Measured properties

CuAgZnSnS4 | experimental | band gap 1.4 eV
BiPO4 | experimental | band gap 3.7 eV
KGaSnSe4 (β, monoclinic, composition K0.996Ga1.038Sn0.963Se4) | experimental | band gap 1.7 eV
CuInSe2 (I-42d, polycrystal, chalcopyrite, direct, photoacoustic spectroscopy, 300 K) | experimental | band gap 1.1 eV
GaAs0.59P0.41 (film, direct, n~1e17 cm-3, optical, 295 K) | experimental | band gap 1.9 eV
Si3N4 (amorphous, film, LPCVD at 700-800 C, contains 4-8 at.% H) | experimental | band gap 5.0 eV
CuInSe2 (direct, approximate value) | experimental | band gap 1.1 eV
B6Si (approximate) | experimental | band gap 0.5 eV